Reported measurements

Researchers measured TiN (Fm-3m, B1, composition about TiN0.97, 298 K) and found that its unit cell is a = 4.24 Å.

When LaMnO3.079 (perovskite, pseudocubic monoclinic cell, beta 90 deg 59 min, annealed at 1 atm O2) is measured, the unit cell is a = 3.937 Å, b = 3.877 Å, c = 3.937 Å.

When Be2SiO4 (R-3, phenakite) is measured, the unit cell is a = 12.485 Å, c = 8.264 Å.

Researchers measured Na4Al3Si3O12(OH) (hydroxysodalite) and found that its unit cell is a = 8.9 Å.

Researchers measured Cd3Fe2Ge3O12 (Ia-3d, garnet) and found that its unit cell is a = 12.26 Å.

When SiO2 (α-cristobalite (cubic), high-temperature cubic form) is measured, the unit cell is a = 7.16 Å.

Researchers measured CuGaS2 (I-42d, chalcopyrite) and found that its unit cell is a = 5.34 Å.

Researchers measured LaGaO3 (perovskite) and found that its unit cell is a = 3.875 Å.

When Cs2SeCl6 (Fm-3m, K2PtCl6 type (J1_1)) is measured, the unit cell is a = 10.28 Å.

When Au0.86Sn0.14 (hP2) is measured, the unit cell is a = 2.923 Å.

Researchers measured Li2PbGeS4 (tetragonal, 173 K) and found that its unit cell is a = 6.522 Å, c = 7.76 Å.

Researchers measured Cu2BaSnS4 (trigonal) and found that its unit cell is c = 15.788 Å.

When TlIO3 (Pm-3m, cubic perovskite) is measured, the unit cell is a = 4.51 Å.

When FeSO4(H2O)2 is measured, the unit cell is a = 6.316 Å, b = 7.755 Å, c = 8.988 Å.

Researchers measured K3MnO4 (I-42m, powder, β) and found that its unit cell is a = 5.9 Å, c = 8.01 Å.

Researchers measured Tl2Mo6Se6 (P63/m) and found that its unit cell is c = 4.478 Å.

Researchers measured NaOCN (R3m) and found that its unit cell is a = 3.576 Å, c = 15.1 Å.

When SrAl3(PO4)2(OH)5(H2O) (goyazite, natural mineral with minor Ba) is measured, the unit cell is a = 6.97 Å, c = 16.51 Å.

When Zn3(PO4)2(H2O)4 (parahopeite) is measured, the unit cell is a = 5.757 Å, b = 7.534 Å.

When Mg(BrO3)2(H2O)6 (cubic) is measured, the unit cell is a = 10.415 Å.

When Cu8GeSe6 (hexagonal, 473 K) is measured, the unit cell is a = 7.284 Å, c = 11.92 Å.

Researchers measured Gd (P63/mmc, hcp, 298 K) and found that its unit cell is a = 3.63 Å.

When Ni12P5 (Ni12P5 LT, annealed at 850 C, multiphase sample) is measured, the unit cell is c = 5.071 Å.

Researchers measured Ca2Al2SiO7 (gehlenite) and found that its unit cell is a = 7.69 Å, c = 5.1 Å.